Measured properties

formula	formation enthalpy (experimental) [kJ/mol]
CuS (298.15 K)	-53
FeS	-101
AlO(OH) (boehmite, 298 K)	-984
Ba(OH)2(H2O)8 (298 K)	-3340
FeO (298 K)	-269
Mn4N (nonstoichiometric compound, 298 K)	-130
Co(OH)3 (298 K)	-739
CrF2 (298 K)	-762
HfO0.152 (298 K)	-88
La2O3	-1910
CaHg3 (298 K)	-180
UO2(NO3)2 (298 K)	-1350
Cu2Se	-65
Na2SeO3 (298 K)	-959
Cu3Sn (orthorhombic Cu3Ti type)	-33
CaO2 (298 K)	-655
BaO (Fm-3m, rocksalt, 298 K)	-559
WO3 (nonstoichiometric compound, 298 K)	-837
Th3Si2 (tetragonal, 298 K)	-285
Mg2Al4Si5O18 (cordierite, 298.15 K)	-9160
KBrO3 (trigonal)	-358
HgBr2 (orthorhombic, 298 K)	-170
PtO (298 K)	-71
Li2Se (298 K)	-420
RuO2 (298 K)	-305
PbO (298 K)	-220
Pb3(CO3)2(OH)2 (298 K)	-1910
Al(OH)3 (P21/c, gibbsite (hydrargillite), 298 K)	-1300
CsCl (298 K)	-442
PrH2	-208
HfB2 (P6/mmm, AlB2 type, 298 K)	-336
NiBr2 (trigonal, 298 K)	-220